Values from experiment

Q: What density has been measured for BaThF6?
A: 6.7 g/cm³.

Task: give the experimental result for Pa (α).
Answer: density 15.34 g/cm³

Task: give the experimental result for BeO (P63mc, wurtzite).
Answer: density 3.03 g/cm³

Q: What density has been measured for NbC (face-centred cubic)?
A: 7.85 g/cm³.

Task: give the experimental result for Ag3Sn (Cu3Ti type (oP8)).
Answer: density 9.93 g/cm³

Q: What density has been measured for Bi2Te3 (powder, X-ray density)?
A: 7.809 g/cm³.

Q: What density has been measured for Pd2Sn (Pnma, paolovite, calculated from cell)?
A: 11.08 g/cm³.

Task: give the experimental result for BaTi5O11 (monoclinic, calculated from crystal data).
Answer: density 4.58 g/cm³

Task: give the experimental result for CaCl2 (hydrophilite, given as specific gravity).
Answer: density 2.152 g/cm³

Q: What density has been measured for Fe0.942Si0.058 (3 wt% Si grain-oriented steel)?
A: 7.67 g/cm³.

Task: give the experimental result for CuSO4(H2O)5 (298 K).
Answer: density 2.3 g/cm³

Task: give the experimental result for CaCl2 (specific gravity 60/60 F, 289 K).
Answer: density 2.152 g/cm³

Task: give the experimental result for V (293 K).
Answer: density 6.022 g/cm³

Task: give the experimental result for Ca6Al2(SO4)3(OH)12(H2O)24 (ettringite).
Answer: density 1.77 g/cm³

Task: give the experimental result for Al2O3 (crystallised).
Answer: density 4 g/cm³

Task: give the experimental result for FeSbS (monoclinic).
Answer: density 6.72 g/cm³